Values from experiment

Au by measurement -> shear modulus 27.95 GPa